Experiments find that Ba2Ge2Te5 (orthorhombic, calculated from X-ray cell) has a density of 5.74 g/cm³. Experiments find that Pb2Ni3S2 (R-3m, shandite) has a density of 8.72 g/cm³. Experiments find that RhSi has a density of 8.5 g/cm³. Experiments find that Li2MnO3 (monoclinic) has a density of 3.9 g/cm³. Experiments find that AuPb3 (tetragonal) has a density of 12.8 g/cm³. Experiment gives MnMoO4 (C2/m, α) a density of 4.178 g/cm³. Experiment gives Sb (trigonal, 273.15 K) a density of 6.697 g/cm³. Experiment gives Dy1.2Fe4Si9.8 (X-ray density, 1013 K) a density of 5.415 g/cm³. Experiments find that NaAl3(PO4)2(OH)4 (brazilianite) has a density of 2.95 g/cm³. Experiments find that KSr2I5 (P21/c) has a density of 4.39 g/cm³. Experiments find that KAu(CN)4(H2O) (P212121, from diffraction cell) has a density of 2.89 g/cm³. Experiments find that CuFeO2 (delafossite, synthetic) has a density of 5.52 g/cm³. Experiments find that TmI3 (R-3, trigonal) has a density of 5.6 g/cm³. Experiments find that Na2B4O7(H2O)5 (R32, tincalconite, 293 K) has a density of 1.88 g/cm³. Experiment gives SnP (Fm-3m, powder, NaCl type, high-pressure phase quenched to ambient) a density of 5.86 g/cm³. Experiments find that AgOCN (293 K) has a density of 4 g/cm³. Experiment gives WC (hexagonal) a density of 15.72 g/cm³. Experiment gives Nb (Im-3m, bcc, 293 K) a density of 8.58 g/cm³. Experiment gives SiC (75R) a density of 3.21 g/cm³. Experiment gives Si3N4 (ceramic, >99% pure) a density of 3.18 g/cm³. Experiments find that BiF3 (293 K) has a density of 8.25 g/cm³. Experiment gives H2O (ice, at the normal melting point, 273 K) a density of 0.917 g/cm³. Experiments find that Tl6As15S25 (P21/c, imhofite, calculated from X-ray cell) has a density of 4.39 g/cm³. Experiment gives Cr (Im-3m, bcc) a density of 7.27 g/cm³. Experiment gives CdIn2Te4 (I-4) a density of 5.8 g/cm³. Experiment gives KF (carobbiite) a density of 2.48 g/cm³. Experiment gives PuF4 (monoclinic, 293 K) a density of 7 g/cm³. Experiments find that Ti4P3 has a density of 4.615 g/cm³. Experiment gives NbSnS2 (P63/mmc, powder, X-ray density) a density of 5.51 g/cm³. Experiments find that AgCl (cerargyrite, 298 K) has a density of 5.55 g/cm³. Experiments find that V has a density of 6.123 g/cm³. Experiments find that FeO (Fm-3m, B1) has a density of 5.745 g/cm³.